## U (5p3/2, for U)
Measured results
core-level binding energy: 195 eV

## Li2O (O 1s, for O)
Measured results
core-level binding energy: 528.7 eV

## Nd2(SO4)3(H2O)8 (4f, ionization energy from vacuum level, main peak, for Nd)
Measured results
core-level binding energy: 13.2 eV

## Ni (L2 (2p1/2), relative to Fermi level, for Ni)
Measured results
core-level binding energy: 868.2 eV

## Au (4s, for Au)
Measured results
core-level binding energy: 762.1 eV

## BaO (O 2s, for O)
Measured results
core-level binding energy: 20.4 eV

## GeO2 (3d, for Ge)
Measured results
core-level binding energy: 33.2 eV

## S (2p1/2, for S)
Measured results
core-level binding energy: 165 eV

## Tl (5s, for Tl)
Measured results
core-level binding energy: 136 eV

## RbI (3d5/2, for Rb)
Measured results
core-level binding energy: 110.8 eV

## Ba7Nb3.8Mo1.2O20.1 (P-3m1, 7H polytype, 3d5/2, hydrated sample, for Mo, 298 K)
Measured results
core-level binding energy: 233.3 eV

## La2O3 (3d5/2, lower-energy peak of two (other at 837.8 eV), for La)
Measured results
core-level binding energy: 834.4 eV

## Ti (Ti 2p, metallic Ti, for Ti)
Measured results
core-level binding energy: 453.8 eV

## InSe (In photoelectron line, for In)
Measured results
core-level binding energy: 444.8 eV

## AlF3 (α, Al 2p, for Al)
Measured results
core-level binding energy: 77.3 eV

## Te (4d5/2, for Te)
Measured results
core-level binding energy: 40.3 eV

## Pd0.7Ag0.3 (3p1/2, for Pd)
Measured results
core-level binding energy: 559.7 eV

## SnO2 (film, 3d5/2, C 1s at 285.0 eV, annealed at 140 C, for Sn)
Measured results
core-level binding energy: 487.1 eV

## TiO2 (I41/amd, film, anatase, 1s, lattice oxide, for O)
Measured results
core-level binding energy: 530.7 eV

## Gd2O3 (O 1s, average of database entries, for O)
Measured results
core-level binding energy: 531.1 eV

## HgSO4 (4f7/2, for Hg)
Measured results
core-level binding energy: 100.6 eV

## Mg3Si2O5(OH)4 (chrysotile, 2p, C 1s at 284.80 eV, for Si, 298 K)
Measured results
core-level binding energy: 102.49 eV

## K2Cr2O7 (2p3/2, for Cr)
Measured results
core-level binding energy: 579.9 eV

## SrMnO3 (P63/mmc, powder, hexagonal, 2p3/2, Mn3+ component, for Mn)
Measured results
core-level binding energy: 641.3 eV